Reported measurements

In the laboratory, Eu(BrO3)3(H2O)9 (298 K) shows a formation enthalpy of -835.3 kcal/mol.

According to lab measurements, CaTe has a formation enthalpy of -63 kcal/mol.

According to lab measurements, PuC0.878 (298 K) has a formation enthalpy of -11.41 kcal/mol.

In the laboratory, GeS (orthorhombic, 298 K) shows a formation enthalpy of -18.2 kcal/mol.

According to lab measurements, Rh2O has a formation enthalpy of -21 kcal/mol.

According to lab measurements, LiBr has a formation enthalpy of -79.96 kcal/mol.

According to lab measurements, Na4SiO4 (crystalline, from the elements, 298 K) has a formation enthalpy of -507.25 kcal/mol.

In the laboratory, NaF (298 K) shows a formation enthalpy of -136.4 kcal/mol.

According to lab measurements, UO2 has a formation enthalpy of -256 kcal/mol.

In the laboratory, PbB2O4 (polycrystal, 298 K) shows a formation enthalpy of -372 kcal/mol.

In the laboratory, U3Si5 (298 K) shows a formation enthalpy of -84.7 kcal/mol.

In the laboratory, Ba2Si3O8 (298 K) shows a formation enthalpy of -965.4 kcal/mol.

According to lab measurements, NdTl3 (Pm-3m, AuCu3 type, 298 K) has a formation enthalpy of -39.82 kcal/mol.

In the laboratory, HBO2 (III, orthorhombic, 298 K) shows a formation enthalpy of -188.5 kcal/mol.

According to lab measurements, SrHPO4 (298 K) has a formation enthalpy of -431.3 kcal/mol.

In the laboratory, CaAl2Si7O18(H2O)6 (heulandite) shows a formation enthalpy of -2527.6 kcal/mol.

According to lab measurements, ThOI2 has a formation enthalpy of -237.4 kcal/mol.

In the laboratory, BeCO3 (298.15 K) shows a formation enthalpy of -245 kcal/mol.

In the laboratory, MnSe (298 K) shows a formation enthalpy of -37 kcal/mol.

In the laboratory, Mo2B (298 K) shows a formation enthalpy of -25.5 kcal/mol.

According to lab measurements, GeO2 (hexagonal) has a formation enthalpy of -132.6 kcal/mol.

In the laboratory, Mn3Si (298 K) shows a formation enthalpy of -25.6 kcal/mol.

According to lab measurements, Na2B4O7(H2O)5 (hexagonal) has a formation enthalpy of -1143.5 kcal/mol.

According to lab measurements, AgBr (291 K) has a formation enthalpy of -23.81 kcal/mol.

In the laboratory, CaCO3 (calcite, 298 K) shows a formation enthalpy of -288.77 kcal/mol.

In the laboratory, FeTe2 (ε, 298 K) shows a formation enthalpy of -17.3 kcal/mol.

According to lab measurements, NH4I (NaCl type, 298 K) has a formation enthalpy of -48.1 kcal/mol.

In the laboratory, ZrO2 (monoclinic, 298 K) shows a formation enthalpy of -261.5 kcal/mol.

According to lab measurements, RbCl has a formation enthalpy of -105.2 kcal/mol.

In the laboratory, CrIBr2 (298 K) shows a formation enthalpy of -79 kcal/mol.

In the laboratory, ZnO (zincite, 298 K) shows a formation enthalpy of -83.7 kcal/mol.

In the laboratory, NaOH (II, 298 K) shows a formation enthalpy of -101.99 kcal/mol.